According to lab measurements, SiO2 (amorphous, for B) has an activation energy of diffusion of 3.37 eV.
According to lab measurements, CdTe (Bridgman grown, independent of Cd vapour pressure, for Co) has an activation energy of diffusion of 0.75 eV.
In the laboratory, Ni (above Curie temperature, small H concentration, for H) shows an activation energy of diffusion of 0.42 eV.
In the laboratory, Si (interstitial component, for Au, 973 to 1573 K) shows an activation energy of diffusion of 0.39 eV.
According to lab measurements, Be (α, hcp, for H, 473 to 1273 K) has an activation energy of diffusion of 0.1908 eV.
According to lab measurements, Ni (for C, 998 to 1293 K) has an activation energy of diffusion of 1.7432 eV.
According to lab measurements, PbSe (slow component, for Na, 673 to 1123 K) has an activation energy of diffusion of 1.74 eV.
In the laboratory, Si (low dopant concentration, for He, 1223 to 1473 K) shows an activation energy of diffusion of 1.3 eV.
In the laboratory, Mo (for V, 1803 to 1998 K) shows an activation energy of diffusion of 4.9 eV.
In the laboratory, Si (interstitial mechanism, for Na) shows an activation energy of diffusion of 0.76 eV.
In the laboratory, Zr (for N, 1193 to 1913 K) shows an activation energy of diffusion of 1.3313 eV.
In the laboratory, Ca5(PO4)3OH (ceramic, hydroxyapatite, water vapour pressure below 4.0 kPa, for Sr, 1273 to 1673 K) shows an activation energy of diffusion of 3.5 eV.
In the laboratory, SiO2 (amorphous, film, glass source, for P) shows an activation energy of diffusion of 4 eV.
In the laboratory, YBa2Cu3O7 (film, approximate, oxygen-deficient films, chemical diffusion in molecular oxygen, for O) shows an activation energy of diffusion of 1.2 eV.
According to lab measurements, WC (for C, 2273 to 2673 K) has an activation energy of diffusion of 3.8 eV.
According to lab measurements, Ti (dilute, for Ni, 1203 to 1523 K) has an activation energy of diffusion of 1.28 eV.
In the laboratory, Cu (for O, 1073 to 1273 K) shows an activation energy of diffusion of 0.80658 eV.
According to lab measurements, BeO (polycrystal, thermal diffusion, without irradiation, for D) has an activation energy of diffusion of 2.3 eV.
According to lab measurements, Au0.2Ni0.8 (for Au, 1123 to 1273 K) has an activation energy of diffusion of 2.6235 eV.
According to lab measurements, InAs (for S, 873 to 1073 K) has an activation energy of diffusion of 2.2 eV.
In the laboratory, Fe (Fm-3m, fcc, interstitial diffusion, for H) shows an activation energy of diffusion of 0.44665 eV.
According to lab measurements, AgI (powder, β, pressed powder, for Ag, 293 to 418 K) has an activation energy of diffusion of 0.62 eV.
According to lab measurements, Al2O3 (for Al) has an activation energy of diffusion of 5 eV.
According to lab measurements, Co (self-diffusion, for Co) has an activation energy of diffusion of 2.9358 eV.
According to lab measurements, Si (for Ge, 1153 to 1543 K) has an activation energy of diffusion of 4.83 eV.
In the laboratory, GaAs (purely thermal diffusion, no current stress, for Be) shows an activation energy of diffusion of 1.8 eV.
According to lab measurements, Na (for Na, 273 to 367 K) has an activation energy of diffusion of 0.45316 eV.
In the laboratory, MoSi2 (for Si, along c) shows an activation energy of diffusion of 2.33 eV.
In the laboratory, Hf (α, for C) shows an activation energy of diffusion of 3.235 eV.
In the laboratory, Mo2C (from contact interaction study, for C, 1273 to 2048 K) shows an activation energy of diffusion of 3.5992 eV.
According to lab measurements, Si (intrinsic diffusion, average of several experimental sources, for As) has an activation energy of diffusion of 4.14 eV.
According to lab measurements, SiO2 (amorphous, molecular oxygen diffusing in silica, for O2) has an activation energy of diffusion of 1.17 eV.